Laboratory data

By experiment, one obtains for UN (Fm-3m, NaCl type) a unit cell of a = 4.88 Å.

By experiment, one obtains for Bi2Pb0.3Sr2Ca2Cu2Co1O10.1592 (ceramic, Bi-2223, nominal composition, sample also contains Bi-2212) a unit cell of a = 5.449 Å, b = 5.562 Å, c = 37.112 Å.

Measurements on LiNi0.5Mn0.5O2 (R-3m, layered R-3m) yield a unit cell of a = 2.887 Å, c = 14.29 Å.

By experiment, one obtains for Sm4Ge3O9(OH)6 a unit cell of a = 15.145 Å, b = 10.909 Å, c = 7.161 Å.

By experiment, one obtains for Pb5Bi6Se14 (monoclinic) a unit cell of a = 15.999 Å.

Measurements on Tc4C (fcc carbide, carbon-rich phase limit, about 20 at.% C, arc-melted) yield a unit cell of a = 3.986 Å.

Measurements on U3Ga5 (Pu3Pd5 type) yield a unit cell of a = 9.396 Å, b = 7.575 Å, c = 9.387 Å.

Measurements on K4Ni(NO2)6 (J2_1 or related) yield a unit cell of a = 10.49 Å.